Experimental results

composition, source, unit cell
"Na3.47Mn3.06Ti1.47F14 (chiolite type, tetragonal)", measured, "a = 7.38 Å, c = 10.45 Å"
"CuIn(Se0.75S0.25)2 (I-42d, chalcopyrite)", measured, "a = 5.71 Å, c = 11.43 Å"
"Ti4O7 (γ, triclinic cell, 298 K)", measured, a = 5.6 Å
"PtTl (P6/mmm, CoSn type)", measured, "a = 5.61 Å, c = 4.64 Å"
YBa2Cu2.94Ga0.06O6.933 (orthorhombic 1-2-3), measured, "a = 3.85 Å, b = 3.87 Å, c = 11.69 Å"
K0.5Bi4.5Ti4O15, measured, c = 41.2 Å
"Pt3In7 (Im-3m, D8f)", measured, a = 9.42 Å
LaI3 (PuBr3 type), measured, "a = 14.1 Å, b = 4.34 Å, c = 10.06 Å"